Measured properties

Researchers measured Si (donor, ion implanted at 625 C, possibly interstitial N, for N) and found that its defect level below the conduction band is 0.14 eV.

When Si (single acceptor, n-type, for substitutional Co-H complex) is measured, the defect level below the conduction band is 0.35 eV.

When Si (interstitial, deeper electron trap E2, for V) is measured, the defect level below the conduction band is 0.43 eV.

Researchers measured Si (for Mn4 cluster) and found that its defect level below the conduction band is 0.53 eV.